The band gap is 0.4 eV for CoPS, 2.14 eV for HgEuSnS4, 0.9 eV for TlS and 0 eV for CoNi2S4.